[experimental] Mg (along c, 700 K): resistivity = 9.78 μΩ cm
[experimental] Fe (purified iron, 99.95% Fe): resistivity = 10 μΩ cm
[experimental] Sc (α, 293 K): resistivity = 56.5 μΩ cm
[experimental] Cu0.7561Au0.2439 (300 K): resistivity = 11.25 μΩ cm
[experimental] Mg (hcp, 293 K): resistivity = 4.46 μΩ cm
[experimental] La (Fm-3m, β, 833 K): resistivity = 98 μΩ cm
[experimental] Mg (printed as conductivity, 323 K): resistivity = 4.99 μΩ cm
[experimental] Cu (conductivity, approximate, 298 K): resistivity = 1.7 μΩ cm
[experimental] Ta0.07Al0.93 (film, sputtered thin film): resistivity = 60 μΩ cm
[experimental] Zn (ideal, residual resistivity subtracted, 295 K): resistivity = 5.92 μΩ cm
[experimental] Sn (wire): resistivity = 11.5 μΩ cm
[experimental] Ca75Al25 (amorphous, metallic glass): resistivity = 261 μΩ cm